{"formula": "Fe3BO5 (paigeite)", "source": "measured", "density [g/cm³]": 4.7}
{"formula": "(NH3OH)Cl (solid, 290 K)", "source": "measured", "density [g/cm³]": 1.67}
{"formula": "CaAl2Si7O18(H2O)7 (stilbite, approximate, natural mineral)", "source": "measured", "density [g/cm³]": 2.15}
{"formula": "Rb2O2 (273 K)", "source": "measured", "density [g/cm³]": 3.65}
{"formula": "PbO (massicot)", "source": "measured", "density [g/cm³]": 9.642}
{"formula": "CaY2Se4 (Yb3Se4 type)", "source": "measured", "density [g/cm³]": 4.47}
{"formula": "Cd4SiSe6 (monoclinic, calculated from X-ray cell)", "source": "measured", "density [g/cm³]": 5.543}
{"formula": "RbIO4 (tetragonal, 289 K)", "source": "measured", "density [g/cm³]": 3.918}
{"formula": "La2O2SO4 (directly measured density, not X-ray)", "source": "measured", "density [g/cm³]": 5.56}
{"formula": "AlO(OH) (diaspore (α))", "source": "measured", "density [g/cm³]": 3.4}
{"formula": "NaIO3 (orthorhombic, 298 K)", "source": "measured", "density [g/cm³]": 4.28}
{"formula": "Pb0.875Sr0.125(Zr0.56Ti0.44)O3 (ceramic, PZT-4 ceramic)", "source": "measured", "density [g/cm³]": 7.5}